Measured properties

composition, source, nanoindentation hardness [kgf/mm²]
"Ti0.85Nb0.15N (film, as-deposited arc ion plated coating, 298 K)", experimental, 2800